In the laboratory, SiO2 (α-quartz, elastic, 298 K) shows a Debye temperature of 570 K. In the laboratory, CdTe (bulk value) shows a Debye temperature of 158 K. In the laboratory, Cu (elastic, 0 K) shows a Debye temperature of 345 K. According to lab measurements, K (zero-temperature value, extrapolated from 4 K, elastic) has a Debye temperature of 90.52 K. In the laboratory, Au (from elastic constants, elastic) shows a Debye temperature of 166 K. According to lab measurements, Sn (Debye curve fitted at T near the Debye temperature, calorimetric) has a Debye temperature of 160 K. According to lab measurements, Ar (solid) has a Debye temperature of 100 K. According to lab measurements, KCoF3 (Pm-3m, cubic perovskite, from Hill-average sound velocities, elastic, 298 K) has a Debye temperature of 438.4 K. In the laboratory, C8Cs (calorimetric) shows a Debye temperature of 341 K. According to lab measurements, Sn (grey, Debye fit where cv is half the Dulong-Petit value, calorimetric) has a Debye temperature of 260 K. According to lab measurements, C24Cs (calorimetric) has a Debye temperature of 284 K. According to lab measurements, Na (0 K) has a Debye temperature of 152 K. In the laboratory, Ti shows a Debye temperature of 429 K. In the laboratory, Li (bcc) shows a Debye temperature of 342 K. According to lab measurements, LiBr has a Debye temperature of 245 K. In the laboratory, Ag (Fm-3m, fcc) shows a Debye temperature of 225 K. According to lab measurements, V3Si (calorimetric) has a Debye temperature of 501 K. In the laboratory, Al (from low-temperature elastic constants, elastic, 0 K) shows a Debye temperature of 426 K. In the laboratory, Zn (P63/mmc, hcp) shows a Debye temperature of 250 K. According to lab measurements, Ba8Ge43 (from thermal expansion; three framework vacancies per cell) has a Debye temperature of 299 K. According to lab measurements, EuTe (Fm-3m, NaCl type) has a Debye temperature of 140 K. According to lab measurements, Li (from heat capacity at T near the Debye temperature, calorimetric) has a Debye temperature of 430 K. According to lab measurements, Mo (β, calorimetric) has a Debye temperature of 460 K. In the laboratory, Th0.995U0.005 (calorimetric) shows a Debye temperature of 162.1 K. According to lab measurements, Ba8Cu4.5Si41.5 (clathrate type-I, from fit to thermal expansion) has a Debye temperature of 287 K. According to lab measurements, KCl (mean value fitted over the temperature range, calorimetric, 23 to 550 K) has a Debye temperature of 230 K. According to lab measurements, Be (hexagonal, calculated from elastic constants, elastic) has a Debye temperature of 1449 K. In the laboratory, Nb0.7Ru0.3 shows a Debye temperature of 372 K. According to lab measurements, Hf11Nb22Ta23Ti11V22Zr11 (Im-3m, calorimetric) has a Debye temperature of 236 K. In the laboratory, C24Rb (calorimetric) shows a Debye temperature of 336.5 K. In the laboratory, Li (Im-3m, bcc) shows a Debye temperature of 316 K. In the laboratory, Mo shows a Debye temperature of 474 K.